Laboratory data

When CeIrSi3 (I4mm, BaNiSn3 type) is measured, the Curie-Weiss temperature is -142 K. Researchers measured Mn0.05Ag0.95 (approximate, spin-glass alloy) and found that its Curie-Weiss temperature is 2 K. Researchers measured Fe2O3 and found that its Curie-Weiss temperature is -2000 K. When CeCu2Sn2 is measured, the Curie-Weiss temperature is -13.7 K. When CrSb (P63/mmc, NiAs type) is measured, the Curie-Weiss temperature is -200 K. Researchers measured CaFe4Sb12 (Im-3, filled skutterudite) and found that its Curie-Weiss temperature is 3 K. Researchers measured PrAu2Si2 and found that its Curie-Weiss temperature is -9.2 K. Researchers measured Ce7Ni3 (P63mc, Th7Fe3 type) and found that its Curie-Weiss temperature is -38 K. Researchers measured HoFe4Al8 (I4/mmm, ThMn12 type) and found that its Curie-Weiss temperature is -66 K. When GdAlO3 (Pnma) is measured, the Curie-Weiss temperature is -4.81 K. When PrN is measured, the Curie-Weiss temperature is 0 K. When DyRhIn5 (along [001]) is measured, the Curie-Weiss temperature is 6.4 K. When NiS2 (Pa-3, pyrite) is measured, the Curie-Weiss temperature is -1800 K. Researchers measured PuH2 (Fm-3m, CaF2 type) and found that its Curie-Weiss temperature is 5 K. Researchers measured MnO (face-centred cubic) and found that its Curie-Weiss temperature is -610 K. When Bi0.5Sr0.4Pb0.1Fe0.5Cr0.25Nb0.25O3 (perovskite) is measured, the Curie-Weiss temperature is 462 K.